Values from experiment

In the laboratory, Y2Fe14B (4.2 K) shows a magnetic anisotropy constant of 0.71 MJ/m³.